BeO (ceramic, 99.8% purity, 293 K) | lab-measured | thermal conductivity 250 W/(m K)
Sr (298 K) | lab-measured | thermal conductivity 35 W/(m K)
Nb (673 K) | lab-measured | thermal conductivity 61 W/(m K)
Cu (commercially pure, 99.9% Cu) | lab-measured | thermal conductivity 389 W/(m K)
Re (polycrystal, 173.2 K) | lab-measured | thermal conductivity 52 W/(m K)
Cu2GeSe3 (low-temperature modification, sample with excess Se) | lab-measured | thermal conductivity 2.4 W/(m K)
BeO (ceramic, ceramic of density 2.80, 573 K) | lab-measured | thermal conductivity 83.74 W/(m K)
Pb (293 K) | lab-measured | thermal conductivity 34.75 W/(m K)